Laboratory data

In the laboratory, BaI2 (Pnma, 298 K) shows a standard entropy of 167.4 J/(mol K).